compound & method & unit cell \\
\hline
FeSi2 (α, tetragonal) & experiment & a = 2.69 Å, c = 5.13 Å \\
Th3N2(NH)3 (powder, hexagonal) & experiment & a = 3.98 Å, c = 30.15 Å \\